Ta2O5 (L, for O) by measurement -> activation energy of diffusion 1.6 eV
LiAgSO4 (bcc, for Li) by measurement -> activation energy of diffusion 0.52 eV
ZnFe2O4 (Fd-3m, spinel, 59Fe tracer, for Fe) by measurement -> activation energy of diffusion 3.6 eV
Si (n-type Si, B or B2O3 coated source, for B) by measurement -> activation energy of diffusion 3.7 eV
Si (for Pt, 1073 to 1273 K) by measurement -> activation energy of diffusion 2.2 eV
Pd (dilute hydrogen isotope in solid Pd, for D, 293 to 373 K) by measurement -> activation energy of diffusion 0.22 eV
Pb (for Pb, 447 to 595.6 K) by measurement -> activation energy of diffusion 1.1 eV
VH0.50 (β, bct metal lattice, for H, 320 to 390 K) by measurement -> activation energy of diffusion 0.41 eV
NaCl (for Rb, 873 to 1019 K) by measurement -> activation energy of diffusion 2 eV
Cu3Sn (for Cu) by measurement -> activation energy of diffusion 0.85 eV
Ti3Al (α2, Ti-(25-35) at.% Al, for Ti) by measurement -> activation energy of diffusion 3 eV
Si (trace Li, for Li, 423 to 1124 K) by measurement -> activation energy of diffusion 0.64 eV